Band gap
- chromium sulfur bromide: 1.5 eV
- chromium diantimonide: 0.16 eV